Measured properties

As measured, Rb (electrical conductivity, 293 K) is found to have a resistivity of 12 μΩ cm. As measured, Ho (hexagonal, 298 K) is found to have a resistivity of 81 μΩ cm. As measured, Al (99.99% purity) is found to have a resistivity of 2.6 μΩ cm. As measured, NbB2 (1300 K) is found to have a resistivity of 53 μΩ cm. As measured, Zn (printed as conductivity) is found to have a resistivity of 5.4 μΩ cm. As measured, Lu (at normal temperature, along a) is found to have a resistivity of 76 μΩ cm. As measured, Pt (99.999% pure, annealed, residual resistivity ratio 100, 500 K) is found to have a resistivity of 18 μΩ cm. Pt (1273 K) was studied experimentally, and its resistivity equals 43 μΩ cm. Pt (annealed) was studied experimentally, and its resistivity equals 9.8 μΩ cm. Nb (Im-3m, bcc, 293 K) was studied experimentally, and its resistivity equals 13 μΩ cm. As measured, Ag0.855Cd0.145 (composition converted from weight percent) is found to have a resistivity of 4.9 μΩ cm. Cd0.978Li0.022 (printed value is electrical conductivity, 423 K) was studied experimentally, and its resistivity equals 12 μΩ cm. As measured, Al (polycrystal, high-purity, ice point, 273 K) is found to have a resistivity of 2.4 μΩ cm. Cu0.7Zn0.3 (annealed brass, 90 K) was studied experimentally, and its resistivity equals 4.2 μΩ cm. As measured, CoSi2 (film, epitaxial on Si) is found to have a resistivity of 15 μΩ cm. Fe78Si10B12 (amorphous) was studied experimentally, and its resistivity equals 155 μΩ cm. As measured, Zn (conductivity, 273 K) is found to have a resistivity of 5.6 μΩ cm. Sn (β, 333.15 K) was studied experimentally, and its resistivity equals 14 μΩ cm. As measured, Mg (polycrystalline average from single-crystal data, 273 K) is found to have a resistivity of 3.9 μΩ cm. Al (99.6% purity, 293 K) was studied experimentally, and its resistivity equals 2.9 μΩ cm. Ir (ideal pure strain-free limit, residual resistivity subtracted, 273 K) was studied experimentally, and its resistivity equals 4.9 μΩ cm. As measured, Mo (Im-3m, bcc, bulk) is found to have a resistivity of 5.3 μΩ cm. As measured, Cr (293 K) is found to have a resistivity of 14 μΩ cm. Zr (compact ductile metal, 1073 K) was studied experimentally, and its resistivity equals 143 μΩ cm.